Laboratory data

Task: give the experimental result for TmMnO3 (hexagonal, rare-earth sublattice, Curie-Weiss fit below the Mn Néel temperature TN1).
Answer: Curie-Weiss temperature -25 K

Task: give the experimental result for Pr (P63/mmc, α (dhcp), polycrystal or directional average).
Answer: Curie-Weiss temperature 0 K

Q: What Curie-Weiss temperature has been measured for Ni45.1Co6.2Mn37.2Sn11.5 (polycrystal, martensite, martensite phase, fitted over 168-196 K, complex magnetic interactions)?
A: 107 K.

Task: give the experimental result for NaCrO2.
Answer: Curie-Weiss temperature -354 K

Q: What Curie-Weiss temperature has been measured for TlCr3Se5 (powder)?
A: -156 K.

Task: give the experimental result for TbH2.01.
Answer: Curie-Weiss temperature -6 K

Q: What Curie-Weiss temperature has been measured for GdIr2Si2?
A: -4 K.

Task: give the experimental result for Eu2O3 (180 to 673 K).
Answer: Curie-Weiss temperature -135 K